{"formula": "Mo ((332) face)", "source": "measured", "work function [eV]": 4.55}